[measured] B4C: Vickers hardness = 3500 kgf/mm²
[measured] NbTaTiVW (Im-3m, bcc): Vickers hardness = 447 kgf/mm²
[measured] FeZn13 (film, ζ, monoclinic, HV0.025, layer in hot-dip galvanized coating): Vickers hardness = 208 kgf/mm²
[measured] Mo2C (hcp, 50 g load): Vickers hardness = 1600 kgf/mm²
[measured] Fe (α (ferrite, bcc), ferrite in Fe-C alloys): Vickers hardness = 60 kgf/mm²
[measured] Au (1073 K): Vickers hardness = 4 kgf/mm²
[measured] NiAl (Pm-3m, HV0.01): Vickers hardness = 270 kgf/mm²
[measured] Fe0.927Al0.073 (polycrystal, α (ferrite), recrystallised 3 h at 973 K, 25 gf load): Vickers hardness = 173 kgf/mm²
[measured] USn (average microhardness): Vickers hardness = 295 kgf/mm²
[measured] PtSn (P63/mmc, niggliite, 25 g load, natural mineral): Vickers hardness = 590 kgf/mm²
[measured] Pt0.899Ir0.101 (annealed, composition converted from wt%, 273.15 K): Vickers hardness = 130 kgf/mm²
[measured] Pd (film, electrodeposited from tetraamino nitrite bath, 30 g load): Vickers hardness = 300 kgf/mm²